Measured properties

By experiment, one obtains for Ba2NaNb5O15 an elastic constant C12 of 104 GPa. By experiment, one obtains for PbTe (303.2 K) an elastic constant C12 of 7.64 GPa.